- Sn (gray, 293 K): heat capacity (experimental) 25.3 J/(mol K)